Values from experiment

Experiments find that Cu ((110) face, fcc) has a work function of 4.7 eV.
Experiments find that MoN (film, capacitor top electrode) has a work function of 5.33 eV.
Experiments find that Ag (clean surface in vacuum) has a work function of 4.33 eV.
Experiment gives W ((111) face, from Richardson plot) a work function of 4.38 eV.
Experiment gives V (mean of literature values) a work function of 4.11 eV.
Experiment gives Cu ((111) face) a work function of 4.89 eV.
Experiments find that TiO2 (apparent (Richardson) work function, 1500 to 2000 K) has a work function of 3.87 eV.
Experiment gives Sm2O3 (effective thermionic work function at T, 1850 K) a work function of 3.1 eV.
Experiments find that ThO2 (effective thermionic work function at T, 1900 K) has a work function of 3.1 eV.
Experiments find that W ((001) face, Richardson plot slope) has a work function of 4.52 eV.
Experiment gives LaB6 ((100) face, approximate value) a work function of 2.5 eV.
Experiments find that W ((111) face, Richardson work function, from slope of Richardson plot) has a work function of 4.4 eV.